Reported measurements

compound, source, unit cell
"RbHSO4 (I (paraelectric, monoclinic), 298 K)", measured, "a = 14.35 Å, b = 4.62 Å, c = 14.81 Å"
"Fe10S11 (pyrrhotite-11C, hexagonal)", measured, "a = 6.9 Å, c = 63.22 Å"
"Cs2LiCrF6 (2L elpasolite, Cs2LiGaF6 type)", measured, "a = 6.25 Å, c = 5.11 Å"
LaOF (R-3m), measured, "a = 4.06 Å, c = 20.21 Å"
"GdMnB4 (YCrB4 type, 298 K)", measured, b = 11.47 Å
Tm2Pb3Sn3S12 (orthorhombic), measured, "a = 3.89 Å, b = 20.06 Å, c = 11.5 Å"
"TmFe4Al8 (I4/mmm, CeMn4Al8 type)", measured, "a = 8.7 Å, c = 5.01 Å"
HgGa2Te4 (tetragonal defect chalcopyrite type), measured, c = 12.01 Å